Ba2NaNb5O15 (tungsten bronze) by measurement -> refractive index 2.4
ZnMn2O4 (at 589 nm, hetaerolite, in the basal plane) by measurement -> refractive index 2.3
ZnMn2O4 (at 589 nm, least principal value) by measurement -> refractive index 2.1
Na4P2O7(H2O)10 (at 589 nm, greatest principal value, 298 K) by measurement -> refractive index 1.5
Mg2B2O5(H2O) (at 589 nm, ascharite, least principal value) by measurement -> refractive index 1.6
PbCl2 (at 589 nm, orthorhombic, greatest principal value, 298 K) by measurement -> refractive index 2.3
AgI (P63mc, at 589 nm, iodyrite, in the basal plane) by measurement -> refractive index 2.2
CaAl2Si7O18(H2O)6 (at 589 nm, heulandite, mean of the principal indices) by measurement -> refractive index 1.5